Reported measurements

## U (1200 K)
Experimental results
thermal conductivity: 49 W/(m K)